Laboratory data

composition	linear thermal expansion coefficient (experimental) [10⁻⁶/K]
Nb2O5 (300 to 473 K)	0
Zr (α (hexagonal))	5.9
I (orthorhombic, along c, 298 K)	35
InN (P63mc, wurtzite, along a, 560 K)	5.7